Experimental results

Researchers measured Zr0.90Mo0.10 (polycrystal, for Zr, 1473 to 1773 K) and found that its diffusion prefactor D0 is 0.066 cm²/s.
When Ag (for O, 1023 to 1223 K) is measured, the diffusion prefactor D0 is 0.0049 cm²/s.
When Mn0.02Zr0.98 (polycrystal, for Mn, 1173 to 1473 K) is measured, the diffusion prefactor D0 is 8e-05 cm²/s.
When Si (Fd-3m, diamond cubic, vacancy contribution, with 3.6 eV, for Si) is measured, the diffusion prefactor D0 is 0.0023 cm²/s.
When PbSe (near congruently subliming composition, for Se, 923 to 1123 K) is measured, the diffusion prefactor D0 is 2.1e-05 cm²/s.
Researchers measured Ge (self-diffusion, for Ge) and found that its diffusion prefactor D0 is 7.8 cm²/s.
Researchers measured Fe (α (bcc), for C) and found that its diffusion prefactor D0 is 0.0079 cm²/s.
When Ag (for S, 873 to 1173 K) is measured, the diffusion prefactor D0 is 1.65 cm²/s.